Laboratory data

## C (graphite, approximate, in the basal plane, 300 K)
Experimental results
thermal conductivity: 2000 W/(m K)

## C (diamond, type IIa, 300 K)
Experimental results
thermal conductivity: 2000 W/(m K)

## UO2 (2000 K)
Experimental results
thermal conductivity: 2.3 W/(m K)

## Ti (approximate value, 300 K)
Experimental results
thermal conductivity: 18 W/(m K)